{"formula": "Ga2O3 ((010) face, β, with Pt, 300 K)", "source": "measured", "Schottky barrier for electrons [eV]": 1.6}
{"formula": "ZnO ((0001) face, O-terminated, n-type, with Pt)", "source": "measured", "Schottky barrier for electrons [eV]": 0.61}
{"formula": "GaAs (n-type, HCl:H2O cleaned, contact annealed at 350 C, with Au)", "source": "measured", "Schottky barrier for electrons [eV]": 0.77}
{"formula": "ZnO (P63mc, film, wurtzite, RF sputtered, ideality factor 2.25, with Pt)", "source": "measured", "Schottky barrier for electrons [eV]": 0.71}